## YGaO3 (P63cm, high-temperature hexagonal, LuMnO3 type, quenched from 1950 C)
Measured results
unit cell: a = 6.065 Å, c = 11.615 Å